Measured properties

YBa2Cu3O6.220 (ceramic) by measurement -> unit cell a = 3.86 Å, b = 3.87 Å, c = 11.81 Å
Ga2Nd3 (I4/mcm, Ga2Gd3 type) by measurement -> unit cell a = 11.91 Å, c = 15.34 Å
Sr2SiO4 (orthorhombic) by measurement -> unit cell a = 7.08 Å, b = 5.67 Å, c = 9.74 Å
Mg3Al2(SiO4)3 (pyrope) by measurement -> unit cell a = 11.53 Å
La (hexagonal) by measurement -> unit cell a = 3.76 Å
PdTe2 (P-3m1, merenskyite) by measurement -> unit cell a = 4.04 Å, c = 5.13 Å
Pb2Hg (CuAu type, face-centered tetragonal) by measurement -> unit cell a = 3.52 Å, c = 4.51 Å
Ba8In6O17 (I4/mmm) by measurement -> unit cell a = 4.17 Å, c = 30.49 Å
S (face-centred orthorhombic, 298 K) by measurement -> unit cell a = 10.5 Å, b = 12.95 Å, c = 24.6 Å
Zr(HPO4)2(H2O) (α-ZrP, monoclinic layered) by measurement -> unit cell c = 16.22 Å
MgAl2O4 (Fd-3m, spinel) by measurement -> unit cell a = 8.06 Å
DySb (cubic) by measurement -> unit cell a = 6.15 Å